Reported measurements

| compound | melting point [K], measured |
|---|---|
| Ni3Fe | 1708 |